By experiment, one obtains for ZnO (film, direct, Al-doped (about 2% Al2O3), sputtered in Ar with 2.00% O2, Tauc plot) an optical gap of 3.12 eV.

Measurements on Cu2O (film, 1 wt% Co-doped, SILAR-grown) yield an optical gap of 2.03 eV.

By experiment, one obtains for VO2 (low-temperature, approximate, photoconductivity onset, 150 K) an optical gap of 0.5 eV.

Measurements on In2O3 (film, direct allowed, lowest negative substrate bias, sputtered on glass, Tauc plot) yield an optical gap of 3.58 eV.

Measurements on CdS (film, polycrystalline, chemical bath deposited, annealed in H2, UV-visible transmission) yield an optical gap of 2.34 eV.

By experiment, one obtains for SnS (film, orthorhombic, direct, chemical bath deposited at 80 °C, pH 7) an optical gap of 1.65 eV.

By experiment, one obtains for C (amorphous, film, sputtered amorphous carbon, 5% sp3) an optical gap of 0.5 eV.

By experiment, one obtains for GeS2 (amorphous, Tauc gap, 298 K) an optical gap of 3.07 eV.

By experiment, one obtains for Sb2Se3 (film, orthorhombic, indirect, polycrystalline film, optical transmittance) an optical gap of 1.15 eV.

By experiment, one obtains for ZnO (film, Ga-doped, N-implanted 2e16 cm-2, annealed in N2 at 550 C, direct, optical transmittance) an optical gap of 3.3 eV.

By experiment, one obtains for Ge2Sb2Te5 (amorphous, approximate) an optical gap of 0.7 eV.

By experiment, one obtains for RuP2 (contains 0.85 wt% Sn from flux, optical absorption edge, 298 K) an optical gap of 0.8 eV.

By experiment, one obtains for ZnO (film, sputtered transparent conducting film) an optical gap of 3.3 eV.

Measurements on SiC (amorphous, film, Tauc gap, sputtered, annealed at 600 C, metallic impurities present, optical absorption, 298 K) yield an optical gap of 2.1 eV.

By experiment, one obtains for CdS (film, spray pyrolysis at 400 °C, vacuum annealed) an optical gap of 2.46 eV.

By experiment, one obtains for TiO2 (I41/amd, film, anatase, sol-gel, calcined 450 C for 3 h, diffuse reflectance) an optical gap of 3.41 eV.

By experiment, one obtains for TiO2 (film, direct-transition Tauc fit, e-beam evaporated at 250 C, 50-450 nm thick, approximate, Tauc plot) an optical gap of 3.25 eV.

By experiment, one obtains for WSe2 (film, indirect, electrodeposited polycrystalline, optical absorption) an optical gap of 1.0 eV.

By experiment, one obtains for Cu29.66Zn9.88Sn11.60Mg2.39S10.23Se36.24 (I-4, film, kesterite, composition from EDS, UV-vis-NIR absorption) an optical gap of 1.06 eV.

By experiment, one obtains for LaVO3 (film, photo-responsivity onset) an optical gap of 1.12 eV.

Measurements on SnO2 (P42/mnm, rutile, natural crystal, extrapolated to 0 K, optical absorption, 0 K) yield an optical gap of 3.7 eV.

By experiment, one obtains for ZrO2 (film, monoclinic, calcined at 550 °C) an optical gap of 5.0 eV.

By experiment, one obtains for BaSnO3 (cubic perovskite) an optical gap of 3.1 eV.

Measurements on CdS (film, cubic, as deposited by chemical bath, about 60 nm thick, UV-visible transmission) yield an optical gap of 2.44 eV.

By experiment, one obtains for BN (hexagonal, reported as direct, luminescence excitation spectroscopy) an optical gap of 5.96 eV.

By experiment, one obtains for LiNbO3 (approximate value, UV absorption edge) an optical gap of 4.0 eV.

By experiment, one obtains for In2O3 (film, direct allowed, 74.3 nm thick, O2 pressure 3E-5 mbar, annealed at 360 C, Tauc plot) an optical gap of 3.58 eV.

By experiment, one obtains for Eu2O3 (C2/m, film, B-form, UV absorption edge, 298 K) an optical gap of 4.9 eV.

By experiment, one obtains for In2O3 (film, cubic, direct; spray pyrolysis film on glass, optical transmission and reflection, 298 K) an optical gap of 3.18 eV.

Measurements on ZnO (film, sputtered, O2 flow 3 sccm, annealed 500 C, Tauc plot) yield an optical gap of 3.28 eV.

By experiment, one obtains for ZnS (film, electrodeposited from acid bath, free Zn and S co-deposited, optical transmission spectra) an optical gap of 3.55 eV.

Measurements on MoO3 (film, CVD at 150 C, annealed at 300 C, mixed monoclinic and orthorhombic, Tauc plot) yield an optical gap of 3.07 eV.